By experiment, one obtains for Cr2O3 a Curie-Weiss temperature of -485 K.
Measurements on LiV2O4 (metallic state) yield a Curie-Weiss temperature of -37 K.
Measurements on NpAs yield a Curie-Weiss temperature of 185 K.
Measurements on UPt3 (high-temperature Curie-Weiss fit, in the basal plane) yield a Curie-Weiss temperature of -50 K.
Measurements on GdAgSn (P63/mmc, polycrystal, CaIn2 type, modified Curie-Weiss fit above 52 K) yield a Curie-Weiss temperature of -53.7 K.
Measurements on ErNiGe (Pnma, TiNiSi type) yield a Curie-Weiss temperature of -1.4 K.
By experiment, one obtains for Sr8Mn2FeN8 (Sr8[MnN3]2[FeN2], isotypic with monoclinic Sr8[FeN3]2[FeN2]) a Curie-Weiss temperature of -72 K.
By experiment, one obtains for MnF4 (amorphous, 90 to 295 K) a Curie-Weiss temperature of -10 K.
Measurements on Sc2FeRu3Rh2B2 yield a Curie-Weiss temperature of -90 K.
Measurements on NaFeTiO4 (powder, Curie-Weiss fit up to 380 K) yield a Curie-Weiss temperature of -280 K.
By experiment, one obtains for Ni2MnSn (Fm-3m, L2_1) a Curie-Weiss temperature of 357 K.
Measurements on Fe0.3NbS2 (along c) yield a Curie-Weiss temperature of -115 K.
By experiment, one obtains for Nd2(SO4)3 a Curie-Weiss temperature of -42 K.
Measurements on LaSrMnWO6 (ordered perovskite, extrapolated from Curie-Weiss region above 400 C) yield a Curie-Weiss temperature of -130 K.
Measurements on Fe0.8W0.2O0.6F2.4 (powder, annealed 45 h at 600 C, disordered) yield a Curie-Weiss temperature of -440 K.
By experiment, one obtains for Pr2.4Ir1.6O7 (Fd-3m, polycrystal, pyrochlore, off-stoichiometric Pr(2+x)Ir(2-x)O(7+delta), x = 0.4(3), delta undetermined; fit above 100 K with constant term) a Curie-Weiss temperature of -13 K.